Experimental results

Li2SiO3 (298 K) | experimental | unit cell a = 9.4 Å, b = 5.4 Å, c = 4.66 Å
Cu2NiSiS4 (zincblende-like, monoclinic, 300 K) | experimental | unit cell a = 5.14 Å, b = 5.31 Å, c = 5.18 Å